Values from experiment

Task: give the experimental result for AlZr0.5Mg0.5W3O12(H2O)0.17 (ceramic, orthorhombic, 298 K).
Answer: unit cell a = 9.265 Å, b = 12.742 Å, c = 9.14 Å

Q: What unit cell has been measured for NH4NO3 (Pm-3m, G0_8 cubic, above 125.2 C)?
A: a = 4.41 Å.

Task: give the experimental result for SiO2 (P6222, high quartz, high-temperature form).
Answer: unit cell a = 4.999 Å, c = 5.457 Å

Q: What unit cell has been measured for NaAlSi3O8 (low-temperature triclinic albite, natural sample)?
A: c = 7.17 Å.

Q: What unit cell has been measured for Cu(UO2)2(OH)2(SO4)2(H2O)8 (johannite)?
A: a = 8.903 Å, b = 9.499 Å, c = 6.812 Å.

Task: give the experimental result for SnSm3C (Pm-3m, cubic antiperovskite).
Answer: unit cell a = 4.979 Å

Q: What unit cell has been measured for Co0.4Mg1.6SnO4 (Fd-3m, spinel)?
A: a = 8.64 Å.

Q: What unit cell has been measured for FeOCl(NH3)0.5 (powder, orthorhombic ammonia intercalate of FeOCl)?
A: a = 7.47 Å, b = 10.37 Å, c = 6.66 Å.

Q: What unit cell has been measured for KCd13 (Fm-3c, NaZn13 type (D2_3))?
A: a = 13.78 Å.

Q: What unit cell has been measured for YbGaZnO4 (R-3m, (1,1)-type)?
A: c = 25.09 Å.

Task: give the experimental result for Re.
Answer: unit cell a = 2.76 Å, c = 4.45 Å

Q: What unit cell has been measured for Co(IO3)2 (P3, 298 K)?
A: a = 10.96 Å, c = 5.077 Å.

Task: give the experimental result for NaO2 (cubic).
Answer: unit cell a = 5.49 Å

Q: What unit cell has been measured for DyMnB4 (YCrB4 type, 298 K)?
A: b = 11.39 Å.

Task: give the experimental result for BaTiO3 (P4mm, tetragonal perovskite, 298 K).
Answer: unit cell a = 3.992 Å, c = 4.036 Å

Task: give the experimental result for MgAg(PO3)3.
Answer: unit cell a = 13.888 Å, b = 10.73 Å, c = 9.973 Å